{"formula": "Hf (Im-3m, bcc β)", "source": "measured", "melting point [K]": 2504}
{"formula": "ZnS (P63mc, wurtzite, under 150 atm)", "source": "measured", "melting point [K]": 2038}
{"formula": "K2W2O7 (monoclinic, incongruent)", "source": "measured", "melting point [K]": 957}
{"formula": "ZnAl2O4 (cubic, approximate)", "source": "measured", "melting point [K]": 2220}
{"formula": "Ge", "source": "measured", "melting point [K]": 1204}
{"formula": "HgCl2 (HgCl2 type)", "source": "measured", "melting point [K]": 554}
{"formula": "N2O (cubic)", "source": "measured", "melting point [K]": 182.3}
{"formula": "Fe3O4", "source": "measured", "melting point [K]": 1880}
{"formula": "NiAl3 (incongruent, peritectic decomposition)", "source": "measured", "melting point [K]": 1127}
{"formula": "MoF5 (monoclinic)", "source": "measured", "melting point [K]": 319}
{"formula": "WOF4", "source": "measured", "melting point [K]": 383}
{"formula": "Fe2O3 (R-3c, corundum structure)", "source": "measured", "melting point [K]": 1843}